Values from experiment

Measurements on Ca3Al2(SiO4)3 (grossular garnet, 900 K) yield a Debye temperature of 796 K. Measurements on Ar (solid, low temperature, not extrapolated to 0 K) yield a Debye temperature of 85 K. Measurements on Ar (solid, approximate value) yield a Debye temperature of 85 K. By experiment, one obtains for Si (low-temperature limit, from T^3 specific heat, calorimetric) a Debye temperature of 645 K. By experiment, one obtains for Au a Debye temperature of 186 K. By experiment, one obtains for NaCl (low-temperature limit, near 0 K, calorimetric) a Debye temperature of 321 K. Measurements on Pb (fit to heat capacity over whole temperature range, calorimetric) yield a Debye temperature of 88 K. Measurements on LaH2 yield a Debye temperature of 243 K. By experiment, one obtains for Mg (fit to specific heat at temperatures near the Debye temperature, calorimetric) a Debye temperature of 330 K. Measurements on Mo0.59C0.41 (Fm-3m, polycrystal, alpha-MoC1-x, B1 (NaCl type), computed per mole of Mo atoms, not per all atoms; contains a little eta-MoC1-x, calorimetric) yield a Debye temperature of 610 K. By experiment, one obtains for Ar (solid, limit as T approaches 0 K, calorimetric) a Debye temperature of 92 K. Measurements on HgTe yield a Debye temperature of 141.5 K.